| formula | defect level above the valence band [eV], measured |
|---|---|
| GaAs (acceptor, Fe2+ ground state, Ga site, for Fe) | 0.49 |
| GaAs (acceptor, complex centre, approximate, for Ge) | 0.08 |
| GaAs (acceptor, for Li) | 0.143 |
| Si (substitutional, for Co) | 0.41 |
| GaAs (acceptor, attributed to Cu on Ga site related defects, for Cu) | 0.5 |
| C (Fd-3m, diamond, acceptor, substitutional, for B) | 0.38 |
| SiC (6H, acceptor, isolated boron, for B) | 0.3 |
| Si (donor, interstitial-substitutional pair, level FeIn 1, metastable at room temperature, activation energy, for FeIn pair) | 0.27 |
| Si (acceptor, for Co) | 0.39 |
| Si (substitutional, for Pt) | 0.32 |
| Ag2In2SiSe6 (acceptor, from extrinsic photoconductivity maximum, for cation vacancy) | 0.55 |
| Ge (for Cd) | 0.05 |
| ZnO (acceptor, substitutional on Zn site, from modelling bulk hole conduction above 400 K, for Li) | 0.86 |
| SiC (acceptor, thermal activation energy at low concentration, for B) | 0.4 |
| Si (acceptor, lower level, -/0 transition, for Zn) | 0.31 |
| Si (+/++ transition, emission activation energy, for Mn) | 0.25 |